Values from experiment

BiBr3 by measurement -> melting point 219 °C
NaI (Tl-doped scintillator) by measurement -> melting point 651 °C
Tl2S3 (in nitrogen) by measurement -> melting point 260 °C
K2UCl6 by measurement -> melting point 650 °C